Laboratory data

| formula | unit cell, experimental |
|---|---|
| PbTe5O11 (monoclinic) | a = 18.959 Å, b = 4.414 Å, c = 25.798 Å |